AgGaSe₂
Band gap: 1.8 eV

CuAgZnSnS₄
Band gap: 1.4 eV